{"formula": "Pd (fcc, 293.15 K)", "source": "experimental", "density [g/cm³]": 12}
{"formula": "ICl3 (298 K)", "source": "experimental", "density [g/cm³]": 3.1}
{"formula": "CuBr2 (293 K)", "source": "experimental", "density [g/cm³]": 4.7}
{"formula": "Na0.71Ca0.29Al1.29Si2.71O8 (plagioclase)", "source": "experimental", "density [g/cm³]": 2.6}
{"formula": "RbBr (300 K)", "source": "experimental", "density [g/cm³]": 3.4}
{"formula": "CuFe2O4 (Fd-3m, cubic spinel, quenched, 298 K)", "source": "experimental", "density [g/cm³]": 5.4}
{"formula": "Zn3(PO4)2(H2O)4 (P-1, parahopeite)", "source": "experimental", "density [g/cm³]": 3.3}
{"formula": "CaCO3 (R-3c, calcite, specific gravity of mineral)", "source": "experimental", "density [g/cm³]": 2.7}
{"formula": "MgAl2(SO4)4(H2O)22 (pickeringite)", "source": "experimental", "density [g/cm³]": 1.9}
{"formula": "NaAlSi2O6(H2O) (analcime, 298 K)", "source": "experimental", "density [g/cm³]": 2.3}
{"formula": "ZnSnAs2", "source": "experimental", "density [g/cm³]": 5.5}
{"formula": "FeCO3 (hexagonal)", "source": "experimental", "density [g/cm³]": 3.9}